Measured properties

compound	unit cell (lab-measured)
NaF (powder)	a = 4.634 Å
CoSbS (marcasite type, ordered, mineral costibite, 298 K)	a = 4.868 Å